Reported measurements

## KH2PO4 (small AC field, along c, 298 K)
Experimental results
static permittivity: 21

## LiF
Experimental results
static permittivity: 9.27

## Ge (cubic, 298 K)
Experimental results
static permittivity: 16

## Mg2SiO4 (at 1 MHz, 298 K)
Experimental results
static permittivity: 6.22

## SrSO4 (celestine, principal axis 2)
Experimental results
static permittivity: 18.5

## HfO2 (film, monoclinic, mainly monoclinic, ALD film)
Experimental results
static permittivity: 26

## Ba0.47Sr0.53TiO3 (film, at 100 kHz, sputtered on Ir at 500 C, annealed in O2 at 700 C)
Experimental results
static permittivity: 593

## Pb(Ti0.46Zr0.54)O3 (ceramic, rhombohedral perovskite, free, perpendicular to poling axis)
Experimental results
static permittivity: 990

## SiO2 (quartz, citrine variety, along c)
Experimental results
static permittivity: 4.7

## H2O (ordinary ice, low-frequency limit of dipole dispersion, 207.35 K)
Experimental results
static permittivity: 133

## AlN (ceramic, typical sintered body)
Experimental results
static permittivity: 9

## Bi0.99La0.0038Nd0.0062NbO4 (ceramic, microwave frequency)
Experimental results
static permittivity: 43.5

## RbBr
Experimental results
static permittivity: 4.9

## S (orthorhombic, static, along c)
Experimental results
static permittivity: 4.77

## LiNbO3 (R3c, congruent composition, constant stress (unclamped), in the basal plane)
Experimental results
static permittivity: 84

## LiTaO3 (trigonal 3m, clamped, along c)
Experimental results
static permittivity: 43

## NH4H2AsO4 (along c, 298 K)
Experimental results
static permittivity: 22

## LiGaO2 (constant strain, along a)
Experimental results
static permittivity: 7

## NH4Cl (solid)
Experimental results
static permittivity: 6.85

## LiNbO3 (film, at 1 MHz, <0001> textured polycrystalline film, 0.60 um, sputtered in Ar+O2, along c, 293 K)
Experimental results
static permittivity: 29

## TiO2 (P42/mnm, rutile, at 10 kHz-1 MHz, along c, 300 K)
Experimental results
static permittivity: 170

## GaN (2H)
Experimental results
static permittivity: 8.9

## BeO
Experimental results
static permittivity: 6.3

## BaTiO3 (P4mm, tetragonal, constant stress, [111]-poled engineered domains, 10 um domain size, along [111])
Experimental results
static permittivity: 2239

## K8Sr42Nb108O316 (single domain, at 15 kHz, along c, 295 K)
Experimental results
static permittivity: 1000

## Pb0.79La0.21Ti0.9475O3 (ceramic, at 10 kHz, 298 K)
Experimental results
static permittivity: 2000

## Ca0.35La0.65Ti0.35Al0.65O3 (ceramic, microwave frequency)
Experimental results
static permittivity: 37

## ZnS (at 300 kHz, 298 K)
Experimental results
static permittivity: 7.75

## AlN (P63mc, ceramic, wurtzite, at 1 MHz, 298 K)
Experimental results
static permittivity: 8.9

## NaNO2 (orthorhombic, eps11, constant strain, along X)
Experimental results
static permittivity: 8

## Eu2BaCuO5 (ceramic, microwave frequency (GHz))
Experimental results
static permittivity: 17.1

## BaTiO3
Experimental results
static permittivity: 1380